Task: give the experimental result for Ca2SmTaO6 (ceramic, microwave frequency).
Answer: static permittivity 26

Task: give the experimental result for Ca5Nb2ZrO12 (ceramic, at 4.8 GHz).
Answer: static permittivity 26